formula & method & formation enthalpy [kJ/mol] \\
\hline
C (Fd-3m, diamond, 298.15 K) & experiment & 1.85 \\
Al2O3 & experiment & -1652 \\
NaHS (II) & experiment & -236.4 \\
HfO2 & experiment & -1140 \\
WO3 (α, 298 K) & experiment & -842.9 \\
NH4HCO3 (298 K) & experiment & -849.4 \\
LiOH (tetragonal) & experiment & -485 \\
Re2O7 (298 K) & experiment & -1250 \\
CaTiO3 (298 K) & experiment & -1660 \\
AgBr (bromyrite, 298.15 K) & experiment & -99.34 \\
Ca2Al(AlSi3O10)(OH)2 (prehnite, 298 K) & experiment & -6203.2 \\
Ca(OH)2 (298 K) & experiment & -986.59 \\